Reported measurements

Q: What standard entropy has been measured for (NH4)2SO4 (298 K)?
A: 53 cal/(mol K).

Q: What standard entropy has been measured for FeOCl (298 K)?
A: 18.3 cal/(mol K).

Q: What standard entropy has been measured for Fe(OH)3 (298 K)?
A: 25.5 cal/(mol K).

Task: give the experimental result for Na (298.16 K).
Answer: standard entropy 12.48 cal/(mol K)

Task: give the experimental result for V2O3 (298 K).
Answer: standard entropy 24 cal/(mol K)

Task: give the experimental result for FePO4(H2O)2 (Pbca, strengite, 298.15 K).
Answer: standard entropy 40.93 cal/(mol K)

Q: What standard entropy has been measured for Bi (298.15 K)?
A: 13.5 cal/(mol K).

Task: give the experimental result for AlAs (298 K).
Answer: standard entropy 14.4 cal/(mol K)

Task: give the experimental result for SnBr2 (298 K).
Answer: standard entropy 34.9 cal/(mol K)

Q: What standard entropy has been measured for ScCl3 (298 K)?
A: 30.9 cal/(mol K).

Q: What standard entropy has been measured for HgSe (298 K)?
A: 24.1 cal/(mol K).

Q: What standard entropy has been measured for CaMg(CO3)2 (dolomite, 298 K)?
A: 37.1 cal/(mol K).

Q: What standard entropy has been measured for CaSO4 (β, 298 K)?
A: 25.9 cal/(mol K).

Q: What standard entropy has been measured for Fe3Si4O10(OH)2 (298 K)?
A: 85.2 cal/(mol K).

Q: What standard entropy has been measured for V (298 K)?
A: 7.05 cal/(mol K).

Q: What standard entropy has been measured for BaCl2 (298 K)?
A: 30 cal/(mol K).